Laboratory data

[measured] LiCl (298 K): linear thermal expansion coefficient = 44.1 10⁻⁶/K